Measured properties

compound & method & magnetic order \\
\hline
Eu2Er1Ga0.7Fe4.3O12 (Ia-3d, garnet) & experiment & ferrimagnetic \\